[lab-measured] AgGe2P3: melting point = 1015 K